compound & method & melting point [°C] \\
\hline
Cs0.5Rb0.5 (solid solution, melting-point minimum) & experiment & 9 \\
PbS (galena, congruent) & experiment & 1127 \\
YNbO4 (fergusonite) & experiment & 2000 \\
SrSO4 (celestine) & experiment & 1605 \\
Cr3B4 (incongruent) & experiment & 2070 \\
KCl & experiment & 778 \\
Gd & experiment & 1330 \\
Pd3P & experiment & 1047 \\
KClO3 & experiment & 359 \\
U2Ga3 (face-centered orthorhombic, incongruent, peritectic decomposition) & experiment & 1260 \\
S (β) & experiment & 119 \\
B4H10 & experiment & -120.8 \\
InCl3 (above the 1 atm sublimation temperature) & experiment & 586 \\
Au (film, electroless deposit) & experiment & 1060 \\
Pt0.779Rh0.221 & experiment & 1860 \\
SeBr2O & experiment & 41.6 \\